For Y3Fe5O12, the band gap is approximately 2.8 eV. Consider AgCrO2, which has a band gap of 1.68 eV.